composition, source, transition pressure [GPa]
"H2 (solid, structural transition seen as vibron frequency discontinuity, high-pressure structure not identified)", experimental, 145
"Eu (Im-3m, bcc, to hcp, 298 K)", experimental, 13
"MnTiO3 (R3c, LiNbO3 type (MnTiO3 II), to orthorhombic perovskite, reversible, approximate value, 298 K)", experimental, 2.5
"GeO2 (α-quartz type, to amorphous state, on compression)", experimental, 6.5
"Fe2O3 (R-3c, hematite, to distorted perovskite, P-1, 298 K)", experimental, 54
"InVO4 (orthorhombic, to monoclinic wolframite type, approximate)", experimental, 6
"Ge (Fd-3m, cubic diamond, to β-Sn structure, on compression, 298 K)", experimental, 10.6
"KI (powder, high-pressure phase, to low-pressure phase, on decompression, hydrostatic)", experimental, 1.7